composition & method & monoclinic angle β [°] \\
\hline
NaCa2Al5Si13O36(H2O)16 (stilbite, monoclinic) & experiment & 128 \\
Ni3Sn4 (powder, 14 nm crystallites in ball-milled composite with oxide-coated Si) & experiment & 104.88 \\
Ti3O5 (anosovite type I (low-temperature form), monoclinic) & experiment & 91.55 \\
Bi2O3 (α) & experiment & 112.8 \\
Al2(UO2)3(PO4)2(OH)6(H2O)10 (phuralumite) & experiment & 112.44 \\
Cu3(OH)2(CO3)2 (azurite) & experiment & 92.33 \\
Na2SO4(H2O)10 (mirabilite, monoclinic) & experiment & 107.75 \\
PtCl4(SCl2)2 & experiment & 100.15 \\
(PbSe)1.14(NbSe2)2 (powder, monoclinic misfit layer, NbSe2 sublattice) & experiment & 93.09 \\
(NH4)8P8O24(H2O)3 & experiment & 112.06 \\
K2Mg(SO4)2(H2O)4 (leonite) & experiment & 95 \\
Fe7SiO10 (iscorite) & experiment & 98 \\
Ca3Si2O7 (monoclinic) & experiment & 119.59 \\
Se4N4 (monoclinic) & experiment & 104.9 \\
WO3 (γ, setting P21/n, 573 K) & experiment & 90.5 \\
Al2PO4(OH)3 (augelite) & experiment & 112.3 \\
CsEu(SO4)2(H2O)4 & experiment & 93.92 \\
CeP5O14 (monoclinic I) & experiment & 90.4 \\
Cs3BP2 (monoclinic) & experiment & 109.77 \\
Al2(NH4)(PO4)2(OH)(H2O)2 (monoclinic, alternative cell setting, a and c interchanged) & experiment & 103.56 \\
Rb2(RuCl4(H2O)(NO))Cl(H2O) & experiment & 103.12 \\
Co2(AsO4)Cl & experiment & 91.12 \\
AgPbCu2Bi5S10 (cupropavonite) & experiment & 93.5 \\
GaSbCl6 & experiment & 101 \\